Laboratory data

[measured] Nb0.32Zr0.68 (polycrystal, for Co, 1125 to 1645 K): activation energy of diffusion = 154 kJ/mol
[measured] Ag (Fm-3m, fcc, for Ag): activation energy of diffusion = 185 kJ/mol
[measured] TiAl (P4/mmm, L1_0, fit below 1470 K, for Ni): activation energy of diffusion = 340 kJ/mol
[measured] Nb0.357Ti0.643 (polycrystal, for Nb, 1223 to 1784 K): activation energy of diffusion = 258.5 kJ/mol